Laboratory data

NH4UO2PO4(H2O)3 (at 589 nm, uramphite, greatest principal value) by measurement -> refractive index 1.6
Te (at 8000 nm, in the basal plane) by measurement -> refractive index 4.8
CsEu(SO4)2(H2O)4 (P21/c, at 665 nm, middle principal value) by measurement -> refractive index 1.5
CaSO4(H2O)2 (C2/c, at 589 nm, gypsum, least principal value) by measurement -> refractive index 1.5
MgSeO4(H2O)6 (least principal value) by measurement -> refractive index 1.5
LiB3O5 (at 404.7 nm, greatest principal value) by measurement -> refractive index 1.6
FeCr2O4 (at 589 nm, chromite) by measurement -> refractive index 2.1
K2Rh2(NH3)4(NO2)8(H2O) (at 589 nm, middle principal value) by measurement -> refractive index 1.7